{"formula": "EuS", "source": "experimental", "magnetic order": "ferromagnetic"}
{"formula": "SrFe12O19 (M-type, magnetoplumbite)", "source": "experimental", "magnetic order": "ferrimagnetic"}
{"formula": "Na5Fe3F14 (α)", "source": "experimental", "magnetic order": "ferrimagnetic"}
{"formula": "NpPt (Cmcm, CrB type)", "source": "experimental", "magnetic order": "antiferromagnetic"}
{"formula": "CoCl2(H2O)6 (C2/m, monoclinic)", "source": "experimental", "magnetic order": "antiferromagnetic"}
{"formula": "Ca0.83CuO2 (polycrystal)", "source": "experimental", "magnetic order": "antiferromagnetic"}
{"formula": "Mn3ZnN (cubic antiperovskite)", "source": "experimental", "magnetic order": "antiferromagnetic"}
{"formula": "Cr (incommensurate sinusoidal spin density wave)", "source": "experimental", "magnetic order": "antiferromagnetic"}
{"formula": "Nd (complex structure)", "source": "experimental", "magnetic order": "antiferromagnetic"}
{"formula": "NaFe3(HPO3)2(H2PO3)6", "source": "experimental", "magnetic order": "ferrimagnetic"}
{"formula": "SmNiO3", "source": "experimental", "magnetic order": "antiferromagnetic"}
{"formula": "Pb3Fe2WO9 (Pm-3m, cubic perovskite)", "source": "experimental", "magnetic order": "antiferromagnetic"}
{"formula": "CrB2 (itinerant, incommensurate)", "source": "experimental", "magnetic order": "antiferromagnetic"}
{"formula": "YBa2Cu3O6 (Cu moments)", "source": "experimental", "magnetic order": "antiferromagnetic"}
{"formula": "EuFe1.8Ni0.2As2 (Eu sublattice, Fe nonmagnetic)", "source": "experimental", "magnetic order": "ferromagnetic"}
{"formula": "KMnF4", "source": "experimental", "magnetic order": "antiferromagnetic"}